Q: What melting point has been measured for P2S3?
A: 296 °C.

Task: give the experimental result for Mo2Re3.
Answer: melting point 2500 °C

Task: give the experimental result for ZrSi.
Answer: melting point 2150 °C

Q: What melting point has been measured for Ti2O3?
A: 1889 °C.

Task: give the experimental result for CuInPbSe2 (tetragonal, incongruent).
Answer: melting point 650 °C

Q: What melting point has been measured for S (α)?
A: 112.3 °C.

Q: What melting point has been measured for CrCl3(H2O)6?
A: 83 °C.

Q: What melting point has been measured for Ag?
A: 960 °C.

Q: What melting point has been measured for Bi (approximate)?
A: 271 °C.

Task: give the experimental result for La (rounded to nearest 10 C).
Answer: melting point 920 °C

Task: give the experimental result for Nb5Ge3 (congruent).
Answer: melting point 2110 °C

Task: give the experimental result for NaBr.
Answer: melting point 735 °C

Task: give the experimental result for Ho(NO3)3(H2O)4.
Answer: melting point 84 °C

Task: give the experimental result for H3AsO4(H2O)0.5.
Answer: melting point 36.1 °C

Task: give the experimental result for MgF2.
Answer: melting point 1290 °C

Task: give the experimental result for Na2WO4 (anhydrous salt).
Answer: melting point 702 °C